## KXeO3F (Pna21, calculated from X-ray cell)
Lab-measured results
density: 3.835 g/cm³

## Sn (body-centered tetragonal, 293 K)
Lab-measured results
density: 7.298 g/cm³

## SiO2 (quartz, specific gravity, rounded)
Lab-measured results
density: 2.7 g/cm³

## CoSe2 (Pa-3, trogtalite, pyrite type, cubic)
Lab-measured results
density: 7.09 g/cm³

## LiAlH4
Lab-measured results
density: 0.92 g/cm³

## CaCu(OH)(VO4) (P212121, tangeite)
Lab-measured results
density: 3.82 g/cm³

## SiC (6H)
Lab-measured results
density: 3.21 g/cm³

## Pr (298 K)
Lab-measured results
density: 6.775 g/cm³